As measured, Ba (γ) is found to have a melting point of 1000 K.